Reported measurements

composition & method & size of the valence band offset [eV] \\
\hline
In0.52Al0.48As (type II, low temperature, near 0 K, with InP, In0.52Al0.48As's edge is higher) & experiment & 0.164 \\
In0.53Ga0.47As (lattice-matched, with InP, In0.53Ga0.47As's edge is higher) & experiment & 0.345 \\
Ge (film, (111) face, Ge on GaAs (111)Ga (2x2), 13 A Ge, with GaAs, Ge's edge is higher) & experiment & 0.5 \\
InN (MgO(111) on InN, with MgO) & experiment & 1.59 \\
Al0.48In0.52As (with Ga0.47In0.53As, Ga0.47In0.53As's edge is higher) & experiment & 0.23 \\
GaAs (Si overlayer on f substrate, with Si, Si's edge is higher) & experiment & 0.05 \\
CuInSe2 (chalcopyrite, with CuInS2) & experiment & 0.87 \\
GaN (film, hexagonal, thin GaN film grown on AlN, with AlN, GaN's edge is higher) & experiment & 0.8 \\
GaAs (with SrTiO3, GaAs's edge is higher) & experiment & 2.5 \\
Ge ((111) face, thin Ge overlayer on (111) Si, varies with sample preparation, probably not pseudomorphic, with Si, Ge's edge is higher) & experiment & 0.2 \\
In0.53Ga0.47As (low temperature, about 0 K, with InP, In0.53Ga0.47As's edge is higher) & experiment & 0.36 \\
CdS (with CdTe) & experiment & 0.94 \\
HfO2 (approximate, before 650 C anneal, with Ge, Ge's edge is higher) & experiment & 3 \\
InN (wurtzite, nonpolar cleaved a-plane cross-section, with GaN, InN's edge is higher) & experiment & 0.78 \\
Ge (with AlAs, Ge's edge is higher) & experiment & 0.95 \\
CuInSe2 (amorphous Si on fractured CuInSe2, with Si) & experiment & 0 \\
ZnO (film, on 4H-SiC, type-II, with SiC) & experiment & 1.61 \\